Values from experiment

## Fe0.651Ni0.349
Measured results
Curie temperature: 250 °C

## Fe3O4 (magnetite)
Measured results
Curie temperature: 578 °C

## Bi0.2La0.4Sr0.4MnO3 (ceramic, tetragonal perovskite-type)
Measured results
Curie temperature: 100 °C

## Ni0.8041Fe0.1557Cr0.0401
Measured results
Curie temperature: 421 °C

## Mn0.926Fe2.074O4 (spinel)
Measured results
Curie temperature: 284 °C

## Li0.35Zn0.2Ni0.1Fe2.35O4 (ceramic, spinel)
Measured results
Curie temperature: 563 °C

## Ni (99.90% purity)
Measured results
Curie temperature: 358 °C

## Co0.04Fe2.96O4 (inverse spinel)
Measured results
Curie temperature: 570 °C

## Ni0.548Fe0.452
Measured results
Curie temperature: 540 °C

## Fe0.5Co0.5 (nominal 50% Co)
Measured results
Curie temperature: 950 °C

## MnBi (hexagonal, first-order, coincides with structural transition)
Measured results
Curie temperature: 360 °C

## BaFe12O19 (M-type hexaferrite, magnetoplumbite)
Measured results
Curie temperature: 450 °C

## BaFe12O19 (approximate, quoted for hexagonal hard ferrites)
Measured results
Curie temperature: 450 °C

## Ni0.5Fe0.5
Measured results
Curie temperature: 500 °C

## Co66.8Fe4.5Ni1.5Nb2.2Si10B15 (amorphous)
Measured results
Curie temperature: 420 °C

## Fe3C (Pnma, cementite, approximate)
Measured results
Curie temperature: 210 °C

## Co0.84Cr0.16 (bulk alloy)
Measured results
Curie temperature: 355 °C

## Ni0.548Pd0.452
Measured results
Curie temperature: 217 °C

## BaFe11.5Cu0.333Ta0.167O19 (P63/mmc, ceramic, M-type hexagonal ferrite)
Measured results
Curie temperature: 416 °C

## Sm2Fe17N2.56 (powder, Th2Zn17 type)
Measured results
Curie temperature: 472 °C

## Mg1.0933Fe1.86V0.0467O4 (Fd-3m, ceramic, spinel, slowly cooled at 10 C/h)
Measured results
Curie temperature: 305 °C

## Fe77La15B8 (amorphous, melt-spun)
Measured results
Curie temperature: 135 °C

## CoFe (wairauite)
Measured results
Curie temperature: 986 °C

## Li0.54Zn0.2Ti0.2V0.04Fe2.02O4 (ceramic, spinel)
Measured results
Curie temperature: 467 °C